According to lab measurements, TlBr (Pm-3m, 300 K) has a thermal conductivity of 0.59 W/(m K).